Q: What superconducting temperature has been measured for Mo6S8 (PbMo6S8 type)?
A: 1.8 K.

Q: What superconducting temperature has been measured for Mo0.4Nb0.6?
A: 0.6 K.

Q: What superconducting temperature has been measured for In (I4/mmm, face-centred tetragonal)?
A: 3.4 K.

Q: What superconducting temperature has been measured for BaPb0.75Bi0.25O3?
A: 12 K.

Task: give the experimental result for Bi2Sr2CaCu2O8 (Bi2212, optimally doped with oxygen).
Answer: superconducting temperature 88 K

Q: What superconducting temperature has been measured for YBa2Cu3O7 (123, orthorhombic)?
A: 92 K.

Task: give the experimental result for Be.
Answer: superconducting temperature 0.024 K

Task: give the experimental result for Ti.
Answer: superconducting temperature 0.36 K

Q: What superconducting temperature has been measured for W (β)?
A: 3.1 K.

Q: What superconducting temperature has been measured for Mo6S8 (R-3, Mo6PbS8 type)?
A: 1.9 K.

Q: What superconducting temperature has been measured for Tl (hexagonal, zero magnetic field)?
A: 2.4 K.

Task: give the experimental result for PrMo6S8 (R-3, Chevrel).
Answer: superconducting temperature 4 K

Q: What superconducting temperature has been measured for TlLaSrCuO5 (P4/mmm, ceramic, TlBa2CuO5 type, onset, nominal composition)?
A: 38 K.

Q: What superconducting temperature has been measured for HgBa2Ca2Cu3O8 (oxygen nonstoichiometric, highest of series, approximate)?
A: 135 K.

Task: give the experimental result for Bi2Sr2CaCu2O8 (ceramic).
Answer: superconducting temperature 86 K

Task: give the experimental result for Y2O2Bi (polycrystal, nominal O content 1.9 per formula, excess O incorporated).
Answer: superconducting temperature 2.2 K

Q: What superconducting temperature has been measured for Na0.1TaS2?
A: 4.4 K.

Q: What superconducting temperature has been measured for YBa2(Cu0.985Co0.015)3O7 (ceramic, maximum negative slope of anomaly)?
A: 94 K.

Q: What superconducting temperature has been measured for Tl1.64Ba2Ca1.87Cu3.11O10 (Tl-2223, oxygen excess of unstated delta)?
A: 125 K.

Q: What superconducting temperature has been measured for ZrRuSi (P-62m, Fe2P type)?
A: 12 K.

Q: What superconducting temperature has been measured for Rb2KC60 (fcc)?
A: 26 K.

Task: give the experimental result for Cr0.72Ru0.28 (Pm-3n, A15).
Answer: superconducting temperature 3.4 K

Q: What superconducting temperature has been measured for Bi4Sr3Ca3Cu4O16 (ceramic, Bi 2212, nominal composition)?
A: 83 K.

Q: What superconducting temperature has been measured for Bi2Sr2CaCu2O8 (zero-resistance temperature, oxygen content nominal)?
A: 85 K.

Task: give the experimental result for AuAl2 (zero field, SRD1000 reference sample).
Answer: superconducting temperature 0.14 K

Task: give the experimental result for Ba0.6K0.4BiO3 (approximate composition and value).
Answer: superconducting temperature 30 K

Task: give the experimental result for TlBa2Ca3Cu4O11 (Tl-1234, approximate, typical value).
Answer: superconducting temperature 120 K

Task: give the experimental result for Tl2Ba2Ca2Cu3O10 (Tl-2223, onset, approximately stoichiometric crystals from Tl-O and Cu-O-rich flux).
Answer: superconducting temperature 113 K

Q: What superconducting temperature has been measured for Pb1.2Mo6Se8 (R-3, polycrystal, Chevrel phase, nominal composition)?
A: 3.9 K.

Q: What superconducting temperature has been measured for Ti0.8Mo0.2 (Im-3m, bcc (β))?
A: 4 K.

Q: What superconducting temperature has been measured for PdTe2.1?
A: 1.9 K.

Task: give the experimental result for YbBa2Cu3O7 (nominal O7).
Answer: superconducting temperature 87 K